Reported measurements

Experiments find that Zn3(BO3)2 (C2/c, monoclinic, B(2)-O(5), for B-O) has a bond length of 1.394 Å.
Experiments find that Al2O3 (R-3c, corundum, for Al-O) has a bond length of 1.855 Å.